Values from experiment

Measurements on Hg3SiS2F6 (α, orthorhombic, calculated from X-ray cell) yield a density of 6.607 g/cm³.

By experiment, one obtains for HgIn2S4 (Fd-3m, spinel) a density of 5.815 g/cm³.